For cadmium oxide, E_g = 0.84 eV. LuRhO3's band gap is 2.2 eV.